Laboratory data

Q: What reflectance has been measured for Fe (at 1500 nm, polished)?
A: 65 %.

Task: give the experimental result for Hg3(CO3)(OH)(H2O)2 (Pbca, at 470 nm, peterbaylissite, R1, lower of two polarised values, in air).
Answer: reflectance 11.4 %

Q: What reflectance has been measured for FeO(OH) (Cmc21, at 470 nm, lepidocrocite, γ, maximum over polarisation)?
A: 18.4 %.

Q: What reflectance has been measured for Ag4Pd3Te4 (at 580 nm, sopcheite, R2 of anisotropic polished section)?
A: 43.1 %.

Q: What reflectance has been measured for Au (at 546 nm)?
A: 77.8 %.

Task: give the experimental result for Te (polycrystal, at 656 nm, native tellurium, polished section, in air).
Answer: reflectance 59.17 %

Task: give the experimental result for Si (at 500 nm, typical value, 298 K).
Answer: reflectance 36 %

Task: give the experimental result for Ag3AuSe2 (I4132, at 700 nm, fischesserite).
Answer: reflectance 36 %

Q: What reflectance has been measured for Ag (film, at 10000 nm, freshly evaporated mirror coating)?
A: 98.9 %.

Q: What reflectance has been measured for MgV2O4 (Fd-3m, at 650 nm, magnesiocoulsonite, spinel, natural mineral)?
A: 13.7 %.

Task: give the experimental result for C (at 1000 nm, graphite).
Answer: reflectance 27 %

Task: give the experimental result for Ag (at 488 nm, 298 K).
Answer: reflectance 95 %

Q: What reflectance has been measured for Ni (at 650 nm, polished surface)?
A: 67 %.

Q: What reflectance has been measured for CuCr2Se4 (Fd-3m, at 1000 nm, spinel, near-normal incidence, reflectivity minimum at 1.24 eV)?
A: 24 %.

Task: give the experimental result for Ge (at 500 nm, 298 K).
Answer: reflectance 49 %

Task: give the experimental result for Cu2FeSnS4 (at 600 nm, stannite, mean of natural samples, unpolarised light).
Answer: reflectance 27.4 %